Some typical values of the bandgap are 7.5 eV for SrCl2, 1.52 eV for Te3Cl2, 2.8 eV for CsSnCl3 and 2.57 eV for CsPbBr2Cl.